[experimental] BaTiO3 (ceramic, poled ceramic, along poling direction, 298 K): static permittivity = 1872